Measured properties

Measurements on Sb2Te2.95Se0.05 (8.4e+19 carriers per cm³, density-of-states, second non-equivalent valence band extremum (md2), p-type, 100 K) yield a hole mass of 1.5 m_e.
By experiment, one obtains for ZnSe (cubic, heavy holes) a hole mass of 0.78 m_e.
Measurements on GaAs (300 K) yield a hole mass of 0.45 m_e.
Measurements on Sb (semimetal, H-point hole ellipsoid, principal-axis mass, along principal axis 1, 4.2 K) yield a hole mass of 0.068 m_e.